Reported measurements

formula, source, bond length [Å]
"PtP2 (pyrite type, for Pt-P, 298 K)", measured, 2.401